Values from experiment

According to lab measurements, Fe (at 0.88 of melting temperature) has a resistivity of 126 μΩ cm.
According to lab measurements, In (at 0.95 of melting temperature) has a resistivity of 15.1 μΩ cm.
In the laboratory, Na0.296Pb0.704 (β, 323 K) shows a resistivity of 90.9 μΩ cm.
According to lab measurements, Ni0.5Co0.5 (film, approximate, varies with thickness and deposition, 293 K) has a resistivity of 24 μΩ cm.
In the laboratory, Zn (trace Fe, 273 K) shows a resistivity of 5.75 μΩ cm.
According to lab measurements, VC (Fm-3m, ceramic, NaCl type) has a resistivity of 65 μΩ cm.
According to lab measurements, Lu has a resistivity of 52.6 μΩ cm.
According to lab measurements, Al (99.99% pure, zero field, 293 K) has a resistivity of 2.644 μΩ cm.
According to lab measurements, NbN (cubic) has a resistivity of 58 μΩ cm.
In the laboratory, Pb (573.2 K) shows a resistivity of 47 μΩ cm.
In the laboratory, Tm (P63/mmc, hcp, 298 K) shows a resistivity of 74 μΩ cm.
According to lab measurements, Ag (fcc, 293 K) has a resistivity of 1.62 μΩ cm.
According to lab measurements, Re (2373 K) has a resistivity of 106.5 μΩ cm.
According to lab measurements, Cu (polycrystal, electrodeposited, pyrophosphate bath, fine-grained) has a resistivity of 1.74 μΩ cm.
According to lab measurements, Rh (ideal pure strain-free limit, residual resistivity subtracted, 273 K) has a resistivity of 4.58 μΩ cm.
In the laboratory, Al (298 K) shows a resistivity of 2.7027 μΩ cm.